Measured properties

[lab-measured] Al2SiO5 (Pnma, sillimanite): bulk modulus = 169 GPa
[lab-measured] Mg1.68Fe0.32SiO4 (powder, wadsleyite (β)): bulk modulus = 174 GPa
[lab-measured] Na: bulk modulus = 7.63 GPa
[lab-measured] RbCl (polycrystal, 298 K): bulk modulus = 16 GPa
[lab-measured] MgO (Fm-3m, periclase, isothermal, 800 K): bulk modulus = 147 GPa
[lab-measured] BaS (6-coordinated): bulk modulus = 55.1 GPa
[lab-measured] Mg0.95Fe0.05SiO3 (Pnma, bridgmanite, isothermal, pressure derivative 4): bulk modulus = 255 GPa
[lab-measured] NiCoFeCr (fcc, third-order Birch-Murnaghan fit): bulk modulus = 206 GPa
[lab-measured] KAlSi3O8 (C2/m, high sanidine, isothermal, 298 K): bulk modulus = 57.2 GPa
[lab-measured] Pd (fcc): bulk modulus = 187 GPa
[lab-measured] Ti2GaN: bulk modulus = 189 GPa
[lab-measured] Mg2C (cubic): bulk modulus = 87 GPa
[lab-measured] MgAl2O4 (spinel, isotropic polycrystalline average): bulk modulus = 203.1 GPa
[lab-measured] CuCl (F-43m, sphalerite): bulk modulus = 39.3 GPa
[lab-measured] Fe2SiO4 (Fd-3m, γ (spinel), isothermal, Birch-Murnaghan fit with K' fixed at 4): bulk modulus = 197 GPa
[lab-measured] Pt (298 K): bulk modulus = 272.62 GPa
[lab-measured] V (bcc): bulk modulus = 156 GPa
[lab-measured] Hg (solid): bulk modulus = 36 GPa
[lab-measured] Mg1.7Fe0.22H0.16SiO4 (Fd-3m, ringwoodite, adiabatic, from single-crystal elastic constants, 298 K): bulk modulus = 176 GPa
[lab-measured] Kr (solid, isothermal, 70 K): bulk modulus = 2.3 GPa
[lab-measured] SiC (ceramic, hot-pressed, sample density 3.177 g/cm3): bulk modulus = 213.1 GPa
[lab-measured] SiO2 (amorphous, vitreous silica aged at 1000 C, 293 K): bulk modulus = 36 GPa
[lab-measured] Na0.55WO3 (perovskite, isothermal, linear P-V fit): bulk modulus = 105 GPa
[lab-measured] Mg2SiO4 (Fd-3m, ringwoodite, isothermal): bulk modulus = 184 GPa